Measured properties

NaCa2Al5Si5O20(H2O)6 (at 589 nm, thomsonite, natural, Old Kilpatrick, near-ideal composition, greatest principal value) | experimental | refractive index 1.542
CsBr (at 589 nm, eight-coordinate) | experimental | refractive index 1.698